Values from experiment

Researchers measured Si3N4 (α) and found that its density is 3.185 g/cm³.